Measured properties

Experiment gives YBa2Cu3O6.8 (orthorhombic, approximate, gettered anneal, uniform oxygen deficiency) a superconducting temperature of 90 K.
Experiments find that PbMo6S8 (rhombohedral Chevrel phase, approximate value) has a superconducting temperature of 15 K.
Experiments find that Au2Bi has a superconducting temperature of 1.8 K.
Experiment gives Bi2Sr2CaCu2O8 (Bi-2212, overdoped, hole doping 0.19) a superconducting temperature of 82 K.
Experiment gives Mo2B (I4/mcm, CuAl2 type) a superconducting temperature of 5.1 K.
Experiments find that Ag1.2Mo6Se8 (Mo6PbS8 type (hR15)) has a superconducting temperature of 5.9 K.
Experiments find that Rh3Th7 has a superconducting temperature of 2.15 K.
Experiment gives In a superconducting temperature of 3.3966 K.